Take the band gap of Cs₂CdSn₃Se₈ to be approximately 2.16 eV.

The accepted value for the band gap of CdSnAs₂ is approximately 0.26 eV.